Values from experiment

[lab-measured] YBa2Cu3O6.93 (ceramic, as-synthesized, slow cooled in O2): superconducting temperature = 90.5 K
[lab-measured] HfN (Fm-3m, B1): superconducting temperature = 6.2 K
[lab-measured] LaC2: superconducting temperature = 1.44 K
[lab-measured] BaBi0.2Pb0.8O3 (CaTiO3 type): superconducting temperature = 13.2 K